Laboratory data

- Ti3S4 (R-3m, powder, shortest, partially occupied Ti site, for Ti-S): bond length (lab-measured) 2.3 Å
- CsCl (for Cs-Cl, 920 K): bond length (lab-measured) 3.6 Å
- Co80P20 (amorphous, for P-Co): bond length (lab-measured) 2.2 Å
- BN (normal-pressure modification, for B-N): bond length (lab-measured) 1.4 Å
- ErGa4Ti2 (I4/mmm, powder, YbMo2Al4 type, for Ti-Ti): bond length (lab-measured) 2.7 Å
- ZnO (P63mc, wurtzite, for Zn-O): bond length (lab-measured) 2 Å
- ZnSe (deduced from lattice constant, for Zn-Se): bond length (lab-measured) 2.5 Å
- Y3Fe5O12 (Ia-3d, garnet, tetrahedral Fe site, for Fe-O): bond length (lab-measured) 1.9 Å